Laboratory data

According to lab measurements, Sr (from low-temperature heat capacity, calorimetric) has a Debye temperature of 147 K.